Measured properties

formula, source, piezoelectric coefficient d32 [pC/N]
"Bi2ZnB2O7 (orthorhombic, 298 K)", experimental, -6.4